{"formula": "Ni", "source": "experimental", "melting point [°C]": 1460}
{"formula": "Ca (99.9% pure)", "source": "experimental", "melting point [°C]": 849}